{"formula": "CsGaSnS4 (β, cubic)", "source": "experimental", "band gap [eV]": 3.0}
{"formula": "C (Fd-3m, diamond, 0 K)", "source": "experimental", "band gap [eV]": 5.6}
{"formula": "Bi0.8In0.2TaO4", "source": "experimental", "band gap [eV]": 2.74}
{"formula": "Cs2O (film, n-doped surface layer)", "source": "experimental", "band gap [eV]": 2.0}
{"formula": "BiOBr", "source": "experimental", "band gap [eV]": 2.87}
{"formula": "WO3 (approximate value)", "source": "experimental", "band gap [eV]": 2.8}
{"formula": "TiO2 (n-type electrode)", "source": "experimental", "band gap [eV]": 3.0}
{"formula": "TiO2 (P42/mnm, rutile, bulk, well-crystallized)", "source": "experimental", "band gap [eV]": 3.02}
{"formula": "Fe2O3 (R-3c, hematite, n-type, 298 K)", "source": "experimental", "band gap [eV]": 2.3}
{"formula": "GaN (F-43m, zincblende, 0 K)", "source": "experimental", "band gap [eV]": 3.3}
{"formula": "I2 (diatomic molecular solid, before metallization under pressure, along plane of the secondary bonding)", "source": "experimental", "band gap [eV]": 1.3}
{"formula": "GeS", "source": "experimental", "band gap [eV]": 1.65}